When TiC (cubic, 298 K) is measured, the elastic constant C44 is 175 GPa.
Researchers measured PbTe (cubic, 300 K) and found that its elastic constant C44 is 13 GPa.
Researchers measured Al (Fm-3m, fcc, 298 K) and found that its elastic constant C44 is 28.2 GPa.
When FeAl2O4 (hercynite, spinel, 298 K) is measured, the elastic constant C44 is 133.5 GPa.
Researchers measured NaCl (adiabatic) and found that its elastic constant C44 is 11.9 GPa.
When TaC (Fm-3m, B1) is measured, the elastic constant C44 is 190 GPa.
Researchers measured Ag and found that its elastic constant C44 is 43 GPa.
Researchers measured CdTe (cubic) and found that its elastic constant C44 is 19.9 GPa.
Researchers measured TiO2 (tetragonal) and found that its elastic constant C44 is 123.9 GPa.
Researchers measured LaB6 (approximate, read from a figure, 80 K) and found that its elastic constant C44 is 78.5 GPa.
When InSb is measured, the elastic constant C44 is 31 GPa.
Researchers measured Ta (Im-3m, bcc, adiabatic, 300 K) and found that its elastic constant C44 is 82 GPa.
Researchers measured Ne (solid, 4.7 K) and found that its elastic constant C44 is 1 GPa.
Researchers measured Cu0.71Zn0.29 (Fm-3m, A1, adiabatic, 298 K) and found that its elastic constant C44 is 71.9 GPa.
When AgCl (Fm-3m, NaCl type, 298 K) is measured, the elastic constant C44 is 6.3 GPa.
Researchers measured Tb (300 K) and found that its elastic constant C44 is 21.75 GPa.
When BaTiO3 (ceramic, poled ceramic, 3 along poling axis) is measured, the elastic constant C44 is 44 GPa.
Researchers measured Pd (300 K) and found that its elastic constant C44 is 71.73 GPa.
When Be (P63/mmc, hcp α, 99.1% pure, 298 K) is measured, the elastic constant C44 is 154.9 GPa.
When K2Pt(CN)4Br0.3(H2O)3 (first sound, protonated, tetragonal, 290 K) is measured, the elastic constant C44 is 5.4 GPa.
When Y3Fe5O12 (Ia-3d, garnet, 298 K) is measured, the elastic constant C44 is 76.4 GPa.
Researchers measured LiNbO3 (constant electric field) and found that its elastic constant C44 is 59.63 GPa.
Researchers measured Ir (Fm-3m, fcc, 298 K) and found that its elastic constant C44 is 270 GPa.
When NaFe3B3Al6Si6O27(OH)3F (schorl) is measured, the elastic constant C44 is 65 GPa.